Task: give the experimental result for BaMnF4.
Answer: piezoelectric coefficient e24 0.36 C/m²